Experimental results

- C (diamond, natural): linear thermal expansion coefficient (experimental) 1.1 10⁻⁶/K
- Mn69.5Cu17.9Ni12.6 (polycrystal, 273 to 313 K): linear thermal expansion coefficient (experimental) 22.4 10⁻⁶/K
- Sn (as-cast, 273 to 373 K): linear thermal expansion coefficient (experimental) 23 10⁻⁶/K
- KMg3(Si3Al)O10F2 (fluor-phlogopite, mean below 400 °C, along a): linear thermal expansion coefficient (experimental) 9.2 10⁻⁶/K
- Mo2C (β, hexagonal, along c, 290 to 543 K): linear thermal expansion coefficient (experimental) 8.9 10⁻⁶/K
- Ba8Pt3.8Si42.2 (Pm-3n, type-I clathrate, 150 to 300 K): linear thermal expansion coefficient (experimental) 6.99 10⁻⁶/K
- MgO (293 to 373 K): linear thermal expansion coefficient (experimental) 11.7 10⁻⁶/K
- Ge (100 K): linear thermal expansion coefficient (experimental) 2.2 10⁻⁶/K
- GaN (P63mc, wurtzite): linear thermal expansion coefficient (experimental) 3.5 10⁻⁶/K
- BeO (ceramic, sintered, 3.5% porosity, 473 K): linear thermal expansion coefficient (experimental) 6.9 10⁻⁶/K
- CsNaCaTh(Si8O20) (tetragonal, along a, 873 K): linear thermal expansion coefficient (experimental) 2.1 10⁻⁶/K
- Ni (1000 K): linear thermal expansion coefficient (experimental) 17.5 10⁻⁶/K
- HfC (298 to 885 K): linear thermal expansion coefficient (experimental) 6.59 10⁻⁶/K
- NaAlSi3O8 (high albite, along a, 300 K): linear thermal expansion coefficient (experimental) 9.6 10⁻⁶/K
- Cr0.944Fe0.051Mn0.005 (5.5 wt% Fe, 0.5 wt% Mn, 298 K): linear thermal expansion coefficient (experimental) 1 10⁻⁶/K
- Zr (α, hcp, relative to length at 0 C, in the basal plane): linear thermal expansion coefficient (experimental) 5.145 10⁻⁶/K